compound, source, refractive index
"Gd2(MoO4)3 (at 532.1 nm, greatest principal value)", lab-measured, 1.9